As measured, Si (heat of formation of gaseous atoms) is found to have a cohesive energy of 107 kcal/mol. C (heat of formation of gaseous atoms) was studied experimentally, and its cohesive energy equals 171 kcal/mol. V (heat of formation of gaseous atoms) was studied experimentally, and its cohesive energy equals 123 kcal/mol. As measured, Mg (enthalpy of atomization at 298.15 K, 298 K) is found to have a cohesive energy of 34.29 kcal/mol. As measured, K (sublimation energy to atomic vapour) is found to have a cohesive energy of 20.9 kcal/mol. Pt (sublimation enthalpy at 298 K, 298 K) was studied experimentally, and its cohesive energy equals 135 kcal/mol. HgTe was studied experimentally, and its cohesive energy equals 71.7 kcal/mol. Lu (heat of sublimation at 25 C, 298 K) was studied experimentally, and its cohesive energy equals 102.25 kcal/mol. As measured, Tl (P63/mmc, hcp, heat of sublimation) is found to have a cohesive energy of 43 kcal/mol. As measured, Ba (Im-3m, bcc, latent heat of sublimation) is found to have a cohesive energy of 42 kcal/mol. As measured, W (enthalpy of formation of gaseous atoms at 298 K, 298 K) is found to have a cohesive energy of 203 kcal/mol. As measured, Mn (enthalpy of atomisation at 298 K, 298 K) is found to have a cohesive energy of 66.7 kcal/mol. Ag (enthalpy of atomization at 298.15 K, 298 K) was studied experimentally, and its cohesive energy equals 68.4 kcal/mol. Pb (enthalpy of atomization at 300 K, 300 K) was studied experimentally, and its cohesive energy equals 47 kcal/mol. Ta (enthalpy of formation of gaseous atoms, 298 K) was studied experimentally, and its cohesive energy equals 185 kcal/mol. As measured, Rb (heat of sublimation at 25 C, 298 K) is found to have a cohesive energy of 20 kcal/mol.